Reported measurements

GaAs (for Mn, 1123 to 1373 K) by measurement -> diffusion prefactor D0 0.65 cm²/s
GaAs (high concentration, SiO2 cap, for Si) by measurement -> diffusion prefactor D0 0.11 cm²/s
Se (for Zn, 490 K) by measurement -> diffusion prefactor D0 3.8e-07 cm²/s
InAs (for Cu, 513 to 783 K) by measurement -> diffusion prefactor D0 0.0036 cm²/s